Nb21S8 has no bandgap: it is a metal. The bandgap in Pb3Nb2O8 amounts to 2.72 eV.